Reported measurements

According to lab measurements, AlO(OH) (Cmcm, boehmite, X-ray density, 299 K) has a density of 3.071 g/cm³.